Measured properties

[measured] Co69Fe4.2Ta1.8Si8B17 (amorphous): saturation magnetisation = 0.78 T
[measured] Fe3O4 (film): saturation magnetisation = 0.5 T
[measured] Y2.2Ca0.8Fe4.15V0.4In0.45O12 (Ia-3d, ceramic, garnet, 300 K): saturation magnetisation = 0.1 T
[measured] SrFe12O19 (intrinsic value of the compound): saturation magnetisation = 0.48 T
[measured] NiFe2O4 (293 K): saturation magnetisation = 0.3 T
[measured] Fe0.7Co0.3 (298 K): saturation magnetisation = 2.4 T
[measured] Ca3Fe3.5V1.5O12 (garnet, 293 K): saturation magnetisation = 0.075 T
[measured] Fe80B15Si5 (amorphous): saturation magnetisation = 1.5 T